Measured properties

In the laboratory, Tl (Im-3m, bcc, high-temperature phase, stable above 507 K) shows a unit cell of a = 3.88 Å. In the laboratory, Fe0.56Sn0.44 (P63/mmc, γ, NiAs type (B8), approximate composition) shows a unit cell of a = 4.23 Å, c = 5.21 Å. According to lab measurements, FeTiH2 has a unit cell of a = 4.71 Å, b = 2.83 Å, c = 4.7 Å. In the laboratory, La0.6Ca0.4MnO3 (powder, orthorhombic perovskite) shows a unit cell of a = 5.43 Å, b = 7.67 Å, c = 5.44 Å. In the laboratory, PdF2 (P42/mnm, rutile) shows a unit cell of a = 4.93 Å, c = 3.38 Å. In the laboratory, CaV2O6(H2O)2 (metarossite) shows a unit cell of a = 7.07 Å, b = 7.77 Å, c = 6.21 Å. According to lab measurements, Ba2Mn2Sb2O (P63/mmc) has a unit cell of a = 4.71 Å, c = 20.04 Å. In the laboratory, SrS (Fm-3m, rock-salt) shows a unit cell of a = 6.02 Å. According to lab measurements, Sr0.35Ba0.65TiO3 (film, out-of-plane, from (004) line, film on (001) LaAlO3, 298 K) has a unit cell of a = 3.96 Å. In the laboratory, H (P63/mmc, hcp) shows a unit cell of a = 3.76 Å, c = 6.13 Å. In the laboratory, CuGa2 (tetragonal, 3-atom cell) shows a unit cell of a = 2.83 Å, c = 5.84 Å. In the laboratory, CaGa4 (BaAl4 type) shows a unit cell of a = 4.37 Å, c = 10.65 Å. According to lab measurements, Ar (Fm-3m, fcc, 77.3 K) has a unit cell of a = 5.44 Å. In the laboratory, CsAuO2 shows a unit cell of a = 5.04 Å, b = 12.76 Å, c = 5.96 Å. According to lab measurements, Cd3P2 (P42/nmc, Zn3P2 type) has a unit cell of a = 8.75 Å, c = 12.28 Å. According to lab measurements, Cu2S (high-temperature hexagonal, stable form above 91 C) has a unit cell of c = 6.68 Å.